{"formula": "U2Ti (hexagonal)", "source": "measured", "unit cell": "a = 4.828 Å, c = 2.847 Å"}
{"formula": "Ba8Sn4S15 (orthorhombic)", "source": "measured", "unit cell": "a = 28.715 Å, b = 8.508 Å"}